Pt0.756Pd0.244 (liquidus temperature) | experimental | melting point 1750 °C
Mo3Si (incongruent) | experimental | melting point 2025 °C
ThC2 | experimental | melting point 2655 °C
CuI (α) | experimental | melting point 600 °C
NiSi | experimental | melting point 992 °C
TlBi (Pm-3m, CsCl type) | experimental | melting point 230 °C
FeO | experimental | melting point 1355 °C
Al | experimental | melting point 655 °C
SiS2 (also sublimes) | experimental | melting point 1090 °C
Ta2O5 (β, orthorhombic) | experimental | melting point 1785 °C
Zn(NO3)2(H2O)6 (congruent) | experimental | melting point 36.4 °C
FeCl3(H2O)6 | experimental | melting point 37 °C
Be3Al2Si6O18 (beryl) | experimental | melting point 1410 °C
K2Pb2Si2O7 (hexagonal) | experimental | melting point 918 °C
CaFeF5 | experimental | melting point 790 °C
Na4P2O7 | experimental | melting point 990 °C